Experimental results

Researchers measured Rh (at 632 nm) and found that its reflectance is 79 %.

Researchers measured Ag (film, at 1500 nm, fresh vacuum-evaporated surface) and found that its reflectance is 99 %.

When MoS2 (at 540 nm, molybdenite, maximum) is measured, the reflectance is 45 %.

When PbCl2 (at 52000 nm, residual-ray band) is measured, the reflectance is 23 %.

Researchers measured GaAs (at 250 nm, mainly polished surfaces, 298 K) and found that its reflectance is 60 %.

Researchers measured V (at 10600 nm, listed for 9-11 um band) and found that its reflectance is 92 %.

When Pb5Sb4S11 (at 472 nm, boulangerite, monoclinic, polarised parallel to c (Rp), along c) is measured, the reflectance is 36 %.

When Na0.3CrS2(H2O) (at 420 nm, schöllhornite, R2, higher value of bireflectant section) is measured, the reflectance is 17 %.

When FeS2 (Pa-3, at 540 nm, pyrite, reference sample) is measured, the reflectance is 53 %.

Researchers measured Mg (at 630 nm, massive metal) and found that its reflectance is 94 %.

Researchers measured Na8(AlSiO4)6Cl2 (at 10000 nm, sodalite) and found that its reflectance is 80 %.

Researchers measured AgSbS2 (Cc, at 400 nm, miargyrite, R2, higher of two polarisations) and found that its reflectance is 44 %.

When Pb13CuSb7S24 (Pmn21, at 640 nm, R1 of bireflectance pair, polished section) is measured, the reflectance is 38 %.

When Rh (at 1200 nm) is measured, the reflectance is 85 %.

When Pb21Sb23S55Cl (at 580 nm, dadsonite, R2, higher of two polarised values) is measured, the reflectance is 42 %.

When Ag5SbS4 (Cmc21, at 400 nm, stephanite, R1, lower polarised reflectance) is measured, the reflectance is 31 %.

Researchers measured Ag (film, at 10000 nm) and found that its reflectance is 99 %.

Researchers measured CuFeS2 (I-42d, at 1000 nm, chalcopyrite, mean, unpolarised light, natural ore grains) and found that its reflectance is 44 %.

Researchers measured Cr (at 476.8 nm) and found that its reflectance is 70 %.

Researchers measured Co (at 350 nm) and found that its reflectance is 53 %.

When Pb4(CO3)Cl6(H2O) (at 546 nm, barstowite, polished section, higher of two anisotropic values) is measured, the reflectance is 13 %.

When Ni (at 10000 nm, largest of several measurements, 300 K) is measured, the reflectance is 96 %.

When Bi2S3 (Pnma, bismuthinite, red light, natural mineral, least principal value) is measured, the reflectance is 40 %.

Researchers measured Al3Mg2 (at 435.5 nm) and found that its reflectance is 84 %.

When MnO2 (at 540 nm, pyrolusite, maximum) is measured, the reflectance is 31 %.

Researchers measured Tl2Sb6As4S16 (Pna21, at 400 nm, pierrotite, R1, lower reflectance of polished section) and found that its reflectance is 36 %.

Researchers measured K3Fe10S14 (I4/mmm, at 640 nm, bartonite, R2 polarisation, natural mineral) and found that its reflectance is 25 %.

Researchers measured ZnFe2O4 (Fd-3m, at 546 nm, franklinite (spinel), natural mineral, in air) and found that its reflectance is 19 %.

When As (at 470 nm, ordinary ray, read from dispersion curve, natural mineral, in the basal plane) is measured, the reflectance is 47 %.

Researchers measured PbCuAsS3 (at 624 nm, seligmannite, natural mineral, As partly replaced by Sb, greatest principal value) and found that its reflectance is 30 %.

When AgPbSbS3 (P21/c, at 700 nm, freieslebenite, R1, lower reflectance of anisotropic section) is measured, the reflectance is 34 %.

Researchers measured FeS2 (Pa-3, pyrite, red light) and found that its reflectance is 52 %.